Measured properties

[lab-measured] GaAs (F-43m, at 3390 nm, zincblende, r41): Pockels coefficient = 1.5 pm/V
[lab-measured] (PbMg0.3333Nb0.6667O3)0.62(PbTiO3)0.38 (tetragonal, effective coefficient r_c, poled along <001>, 298 K): Pockels coefficient = 41 pm/V
[lab-measured] LiNbO3 (at 633 nm, r13): Pockels coefficient = 11 pm/V
[lab-measured] GaAs (at 1080 nm, r41, unclamped): Pockels coefficient = 1.2 pm/V
[lab-measured] Ag3AsS3 (at 632.8 nm, proustite, r13, unclamped): Pockels coefficient = 2.8 pm/V
[lab-measured] CsH2AsO4 (r63): Pockels coefficient = 19 pm/V
[lab-measured] Sr0.75Ba0.25Nb2O6 (at 633 nm, tungsten bronze, effective rc = r33-(no/ne)^3 r13, unclamped): Pockels coefficient = 1400 pm/V
[lab-measured] Sr0.6Ba0.4Nb2O6 (r33): Pockels coefficient = 224 pm/V
[lab-measured] LiNbO3 (at 1152.3 nm, r13, clamped, 298 K): Pockels coefficient = 6.7 pm/V
[lab-measured] LiNbO3 (at 633 nm, r22, constant stress, near-stoichiometric, doped 1.8% Mg): Pockels coefficient = 7 pm/V
[lab-measured] LiNbO3 (r33): Pockels coefficient = 31 pm/V
[lab-measured] Ba2NaNb5O15 (at 633 nm, effective rc, unclamped): Pockels coefficient = 34 pm/V
[lab-measured] KNbO3 (at 633 nm, orthorhombic, r42, unclamped): Pockels coefficient = 380 pm/V
[lab-measured] RbTiOPO4 (r33, x-cut): Pockels coefficient = 35 pm/V
[lab-measured] LiNbO3 (at 632.8 nm, 3m, r13, clamped): Pockels coefficient = 8.6 pm/V
[lab-measured] CuBr (F-43m, zincblende, r41, unclamped): Pockels coefficient = 0.85 pm/V
[lab-measured] NH4H2PO4 (at 546 nm, tetragonal (-42m), r41): Pockels coefficient = 24 pm/V
[lab-measured] LiNbO3 (at 633 nm, r51, unclamped (low frequency)): Pockels coefficient = 32 pm/V
[lab-measured] SiO2 (point group 32, r11, unclamped): Pockels coefficient = -0.47 pm/V
[lab-measured] KTa0.52Nb0.48O3 (at 514 nm, r113 (r13), 298 K): Pockels coefficient = 21 pm/V
[lab-measured] Ba2NaNb5O15 (at 633 nm, orthorhombic, r51, low frequency (0 MHz)): Pockels coefficient = 90 pm/V
[lab-measured] LiIO3 (hexagonal, r33, 298 K): Pockels coefficient = 6.4 pm/V
[lab-measured] ZnO (at 3390 nm, hexagonal, r13, clamped): Pockels coefficient = 0.96 pm/V
[lab-measured] Ag3AsS3 (at 633 nm, proustite, r13, unclamped): Pockels coefficient = 2 pm/V
[lab-measured] La3Ga5SiO14 (langasite, r11): Pockels coefficient = 2.3 pm/V
[lab-measured] KH2AsO4 (at 546 nm, tetragonal (-42m), r41, unclamped): Pockels coefficient = 12 pm/V